Reported measurements

As measured, Si (melt-infiltrated phase in composite matrix) is found to have a Young's modulus of 165 GPa.

BeO (ceramic, sintered, bulk density 2.8 g/cm3) was studied experimentally, and its Young's modulus equals 294 GPa.

As measured, W (typical rounded value) is found to have a Young's modulus of 400 GPa.

CaCO3 (calcite) was studied experimentally, and its Young's modulus equals 84.3 GPa.